Measured properties

Cu(NO3)2 (Cu 2p3/2, for Cu) by measurement -> core-level binding energy 937 eV